Laboratory data

- Fe2O3 (R-3c, hematite, visible light): reflectance (lab-measured) 28 %
- Ag (film, at 220 nm, fresh vacuum-deposited surface): reflectance (lab-measured) 28 %
- TlAsS2 (P21/c, at 400 nm, lorandite, R1, minimum of anisotropic pair): reflectance (lab-measured) 28.8 %
- Cu5AgPbS4 (at 700 nm, furutobeite, R1 polarisation): reflectance (lab-measured) 34.3 %